Values from experiment

Researchers measured Yb3Fe5O12 (Ia-3d, garnet, along [100], 298 K) and found that its saturation magnetostriction is 1.4 10⁻⁶.
When Ni (purity above 98%) is measured, the saturation magnetostriction is -33 10⁻⁶.